formula, source, activation energy of diffusion [eV]
"Cd (P63/mmc, hcp, for Cd, in the basal plane, 383 to 588 K)", lab-measured, 0.82
"PbI2 (for Pb, 373 to 573 K)", lab-measured, 1.3009